By experiment, one obtains for Fe (ferrite, for Fe, 297 K) a hyperfine field of 33 T.
By experiment, one obtains for Fe2O3 (maghemite, low temperature, overlapping sextets with similar fields, for Fe) a hyperfine field of 52.6 T.
Measurements on Gd(Fe0.83Al0.17)12 (I4/mmm, ThMn12 type, subspectrum III, tentatively 8j site, annealed, for Fe, 298 K) yield a hyperfine field of 22.2 T.
By experiment, one obtains for YCo11.8Fe0.2B6 (18h site, h2 subspectrum, for Fe, 4.2 K) a hyperfine field of 15.3 T.